compound, source, density [g/cm³]
"IrGe1.5Se1.5 (skutterudite-type, 298 K)", experimental, 8.9
"ZrBe13 (ceramic, 298 K)", experimental, 2.7
"Ca8(B6O11)3Cl4(H2O)4 (hilgardite, calculated from X-ray cell)", experimental, 2.6
"UN (Fm-3m, NaCl type)", experimental, 14
"C (P63/mmc, lonsdaleite)", experimental, 3.5
Pt0.848Ir0.152 (298 K), experimental, 22
Tc5Si3, experimental, 9
"C (Fd-3m, diamond, CVD diamond, 298 K)", experimental, 3.5
MgNH4PO4(H2O)6 (struvite), experimental, 1.7
V (bcc), experimental, 6
Hf2Be17, experimental, 4.8
"NaF (cubic, 298 K)", experimental, 2.8
"In5Sn6.13Pb1.87Sb10.12Bi2.88Se35 (monoclinic, calculated from unit cell)", experimental, 6.3
"Mn3V2Ge3O12 (Ia-3d, garnet)", experimental, 5
Mn(OH)2, experimental, 3.3
HNa5(Cu4O(B20O32(OH)8))(H2O)32 (I-4), experimental, 1.7